Values from experiment

K3V(CN)5NO(H2O)2 (Pccn, directly measured, not X-ray density) | measured | density 1.83 g/cm³
Co0.5Fe0.5As2 (Pnnm, safflorite, marcasite type, 299 K) | measured | density 7.461 g/cm³
B2O3 (Cmc21, B2O3-II, orthorhombic) | measured | density 3.11 g/cm³
MnO(OH) (manganite) | measured | density 4.4 g/cm³
Fe7S8 (pyrrhotite, at STP) | measured | density 4.625 g/cm³
Cs6C60 (powder, bcc) | measured | density 3.08 g/cm³
CaH2 (Pnma, orthorhombic) | measured | density 1.902 g/cm³
ZrO2 (tetragonal) | measured | density 5.94 g/cm³
U2N3 (body-centred cubic) | measured | density 11.24 g/cm³
Pb5Sb8S17 (plagionite, synthetic, specific gravity 15/15 C, 288 K) | measured | density 5.47 g/cm³
MgBO2(OH) (szaibelyite, printed as relative density) | measured | density 2.69 g/cm³
K3Fe10S14 (I4/mmm, bartonite, calculated from cell) | measured | density 3.286 g/cm³
In1.8Sb0.2Se3 (hexagonal, calculated from X-ray lattice parameters) | measured | density 6.02 g/cm³
K5HMn3V12O39(H2O)10 (triclinic) | measured | density 2.85 g/cm³
Tm (P63/mmc, close-packed hexagonal, 297 K) | measured | density 9.321 g/cm³
Fe2SiO4 (fayalite, average specific gravity of natural samples) | measured | density 4.39 g/cm³
(NH4)NiGa1.84In0.16(PO4)3(H2O)2 (calculated from X-ray cell) | measured | density 3.158 g/cm³
Cd(NO3)2(H2O)4 (298 K) | measured | density 2.4 g/cm³
SiO2 (298 K) | measured | density 2.6 g/cm³
Al6Si2O13 (mullite, 298 K) | measured | density 3.166 g/cm³
CuGaTe2 (I-42d, chalcopyrite) | measured | density 5.99 g/cm³
Ca5(PO4)3F (apatite, from specific gravity, gemstone) | measured | density 3.2 g/cm³
SiO2 (quartz (citrine), printed as specific gravity) | measured | density 2.65 g/cm³
InTe (solid at the melting point, 969 K) | measured | density 5.88 g/cm³